Experimental results

- Bi (R-3m, A7 (arsenic type), R-3m): unit cell (experimental) a = 4.54 Å, c = 11.84 Å
- YTiO3 (GdFeO3 type, Pbnm setting): unit cell (experimental) a = 5.32 Å, b = 5.67 Å, c = 7.59 Å
- AlFe (Pm-3m, CsCl type): unit cell (experimental) a = 2.9 Å
- CuSO4(H2O)5 (triclinic cell): unit cell (experimental) a = 6.14 Å, b = 10.74 Å, c = 5.99 Å
- Ce2(WO4)3: unit cell (experimental) a = 7.82 Å, b = 11.72 Å, c = 11.63 Å
- Al6(PO4)2(PO3OH)2(OH)8(H2O)4 (planerite): unit cell (experimental) a = 7.5 Å, b = 9.72 Å, c = 7.81 Å
- SiP2 (SiP2(r), GeAs2 type): unit cell (experimental) c = 3.43 Å
- Fe0.270Ni0.730 (289 K): unit cell (experimental) a = 3.55 Å
- CuInSe2 (film, chalcopyrite, sphalerite subcell, spray-pyrolysed): unit cell (experimental) a = 5.79 Å
- Sr2Co2O5 (Pm-3m, disordered cubic perovskite, high-temperature phase, forms at 920-940 C): unit cell (experimental) a = 3.95 Å
- Fe2C (P63/mmc, ε): unit cell (experimental) a = 2.75 Å, c = 4.34 Å
- FeO(OH) (lepidocrocite (γ-FeOOH), 298 K): unit cell (experimental) a = 3.87 Å, b = 12.51 Å, c = 3.06 Å
- Al4.62Si1.37O9.68 (mullite): unit cell (experimental) a = 7.55 Å, b = 7.68 Å, c = 2.88 Å
- Sm2(SO3)3(H2O)6 (monoclinic): unit cell (experimental) a = 20.74 Å, b = 7.1 Å, c = 16.5 Å
- MoS2 (molybdenite-3R): unit cell (experimental) a = 3.16 Å, c = 18.45 Å
- V21Fe61.5Si17.5 (I-43m, α-Mn type): unit cell (experimental) a = 8.8 Å